composition, source, melting point [K]
BiCl3, lab-measured, 503.15
"Ce (Im-3m, bcc)", lab-measured, 1068
Na2TiO3 (I), lab-measured, 1303
K, lab-measured, 335.7
"Pb (approximate, commercial purity)", lab-measured, 600
SmF3, lab-measured, 1571
CeP5O14, lab-measured, 1337
MgSiO3 (incongruent), lab-measured, 1850
Fe3C (β), lab-measured, 1500
GdI3, lab-measured, 1203
FeTe2, lab-measured, 933
Nb2O5, lab-measured, 1761
PbS (congruent), lab-measured, 1400
Co2P (orthorhombic), lab-measured, 1658
HfC (approximate), lab-measured, 4200
NaNO3 (I), lab-measured, 579.5
"MgAl2O4 (spinel, Raytran commercial grade)", lab-measured, 2408
Te6O5F26, lab-measured, 321
BiSe, lab-measured, 880
V, lab-measured, 2170
W (IPTS-68 scale), lab-measured, 3660
"TiC (Fm-3m, rock salt (B1), maximum over the carbon-deficient composition range)", lab-measured, 3330
CsNO2, lab-measured, 697
Ni2P2O7, lab-measured, 1668
AlAs (zincblende), lab-measured, 2013
S (β (monoclinic S8)), lab-measured, 392.6
PBr3 (Pnma), lab-measured, 233
SiO2 (β-cristobalite), lab-measured, 1986
"H2 (solid, triple point, equilibrium ortho-para hydrogen)", lab-measured, 13.803
CdCl2, lab-measured, 840
"TiC (at 50 at.% C, from Ti-C phase diagram)", lab-measured, 3290
SO3, lab-measured, 306